Experimental results

Researchers measured TiAu (P4/nmm, TiCu type (B11), room-temperature phase) and found that its unit cell is a = 3.33 Å.